compound & method & heat capacity [J/(mol K)] \\
\hline
YVO4 (I41/amd, zircon, 298 K) & experiment & 115 \\